Experimental results

KF (mean over a range from 273 K) by measurement -> volume thermal expansion coefficient 100 10⁻⁶/K
As2O3 (arsenolite (cubic), 273 to 298 K) by measurement -> volume thermal expansion coefficient 110 10⁻⁶/K
Al2O3 (R-3c, corundum, assessed fit to data, 298 K) by measurement -> volume thermal expansion coefficient 15.42 10⁻⁶/K
NaCl (303 to 348 K) by measurement -> volume thermal expansion coefficient 120 10⁻⁶/K
Zr (P63/mmc, α, hcp (A3), Hf content below 0.01%, 673 K) by measurement -> volume thermal expansion coefficient 24.72 10⁻⁶/K
CaSiO3 (pseudowollastonite, 1073 K) by measurement -> volume thermal expansion coefficient 36 10⁻⁶/K
Zr (800 K) by measurement -> volume thermal expansion coefficient 24.6 10⁻⁶/K
CaGeO3 (wollastonite) by measurement -> volume thermal expansion coefficient 18 10⁻⁶/K
As by measurement -> volume thermal expansion coefficient 16 10⁻⁶/K
Fe2SiO4 (olivine, 298 K) by measurement -> volume thermal expansion coefficient 26 10⁻⁶/K
Fe3O4 (magnetite, natural crystal, below Curie temperature) by measurement -> volume thermal expansion coefficient 34.92 10⁻⁶/K
Y2(WO4)3 (Pbcn, orthorhombic, 293 to 1073 K) by measurement -> volume thermal expansion coefficient -20.9 10⁻⁶/K
Al2O3 (corundum) by measurement -> volume thermal expansion coefficient 26 10⁻⁶/K
BaSO4 (90 to 195 K) by measurement -> volume thermal expansion coefficient 60 10⁻⁶/K
FeMnSiO4 (Pnma, olivine, 293 to 1273 K) by measurement -> volume thermal expansion coefficient 33.8 10⁻⁶/K
Al2SiO5 (kyanite, natural sample, 298 to 1073 K) by measurement -> volume thermal expansion coefficient 26 10⁻⁶/K
ZrO2 by measurement -> volume thermal expansion coefficient 27.85 10⁻⁶/K
Ag by measurement -> volume thermal expansion coefficient 61.2 10⁻⁶/K
BaTiO3 (tetragonal perovskite, linear regression of cell volume, relative to 0 C, 277 to 391 K) by measurement -> volume thermal expansion coefficient 16.4 10⁻⁶/K
MnO (300 K) by measurement -> volume thermal expansion coefficient 34.6 10⁻⁶/K
KCl (800 K) by measurement -> volume thermal expansion coefficient 157 10⁻⁶/K
SnO2 (P42/mnm, rutile) by measurement -> volume thermal expansion coefficient 11.7 10⁻⁶/K
Mg (three times linear coefficient) by measurement -> volume thermal expansion coefficient 78 10⁻⁶/K
Zn2SiO4 (R-3, willemite, 130 K) by measurement -> volume thermal expansion coefficient -4.05 10⁻⁶/K